Reported measurements

Researchers measured SrTiO3 (along [100], 80 K) and found that its thermal conductivity is 0.184 W/(cm K).
Researchers measured Ag0.597Pd0.403 (polycrystal, annealed) and found that its thermal conductivity is 0.46 W/(cm K).
Researchers measured UO2 (373 K) and found that its thermal conductivity is 0.09 W/(cm K).
Researchers measured Hg (solid, solid mercury, along c) and found that its thermal conductivity is 0.399 W/(cm K).